Laboratory data

Ta4AlC3 (ceramic, β) was studied experimentally, and its density equals 13.28 g/cm³.

Ni50.5Mn30.4Ga19.1 was studied experimentally, and its density equals 8.12 g/cm³.

HfB2 (P6/mmm, C32, calculated from X-ray lattice constants) was studied experimentally, and its density equals 11.1 g/cm³.

H2O (ice) was studied experimentally, and its density equals 0.8968 g/cm³.

Zn (printed as specific gravity) was studied experimentally, and its density equals 7.19 g/cm³.

As measured, KCr(SO4)2(H2O)12 (chrome alum) is found to have a density of 1.8 g/cm³.

As measured, Ar (cubic, 76.8 K) is found to have a density of 1.6451 g/cm³.

As measured, SnS is found to have a density of 5.27 g/cm³.

UO2 (theoretical density from lattice parameters, 298 K) was studied experimentally, and its density equals 10.96 g/cm³.

As measured, Si (Fd-3m, diamond, solid at the melting point, 1693 K) is found to have a density of 2.3 g/cm³.

As measured, As (R-3m, rhombohedral (A7)) is found to have a density of 5.766 g/cm³.

CaF2 (Eu-activated, 298 K) was studied experimentally, and its density equals 3.19 g/cm³.

As measured, UN2 (pseudo-face-centred cubic) is found to have a density of 11.73 g/cm³.

As measured, Cu5FeS4 (bornite, average for mineral) is found to have a density of 5.1 g/cm³.

Be2(OH)(BO3) (hambergite, printed as specific gravity) was studied experimentally, and its density equals 2.36 g/cm³.

As measured, YbB6 (300 K) is found to have a density of 5.53 g/cm³.